[experimental] YBa2Cu3O7 (film, oxygen-deficient O7-x, x not stated; c-axis oriented film annealed in ozone, for O, 673 K): diffusion coefficient = 4.2e-15 cm²/s
[experimental] Nb0.95W0.05 (polycrystal, for W, 2680 K): diffusion coefficient = 3.3e-09 cm²/s
[experimental] WO3 (amorphous, film, protons, thermally evaporated film, H content near 0, for H): diffusion coefficient = 2e-08 cm²/s
[experimental] Ni0.826Cr0.097Al0.077 (ternary interdiffusion, diagonal term CrCr, Ni as solvent, for Cr, 1373 K): diffusion coefficient = 1.15e-10 cm²/s
[experimental] Mo0.1U0.9 (γ, intrinsic (partial) coefficient, for Mo, 1323 K): diffusion coefficient = 1.3e-08 cm²/s
[experimental] Si (for Au, 873 K): diffusion coefficient = 4e-10 cm²/s
[experimental] Si (for P, 1520 K): diffusion coefficient = 5.2e-12 cm²/s
[experimental] SiO2 (amorphous, literature values vary by orders of magnitude with concentration and ambient, for As, 1373 K): diffusion coefficient = 2.6e-16 cm²/s
[experimental] Fe (Fm-3m, γ, partial diffusion coefficient, for Ti, 1573 K): diffusion coefficient = 6.8e-10 cm²/s
[experimental] Cu (for O, 1123 K): diffusion coefficient = 1.3e-05 cm²/s
[experimental] GaAs (SnO2-SiO2 doped oxide source, for Sn, 1283 K): diffusion coefficient = 1.8e-13 cm²/s
[experimental] Si (for Li, 1473 K): diffusion coefficient = 1.3e-05 cm²/s
[experimental] SrTiO3 (chemical diffusion coefficient of oxygen vacancies, Fe-doped, acceptors 5.6e18 cm-3, for O, 1273 K): diffusion coefficient = 0.0004 cm²/s
[experimental] ZnSe (approximate value, for S, 1333 K): diffusion coefficient = 8e-12 cm²/s
[experimental] Zr (polycrystal, α, fast component, more favourable grain orientation, for Co, 897 K): diffusion coefficient = 5.5e-09 cm²/s
[experimental] Ag2HgI4 (α, for Hg, 400 K): diffusion coefficient = 5e-08 cm²/s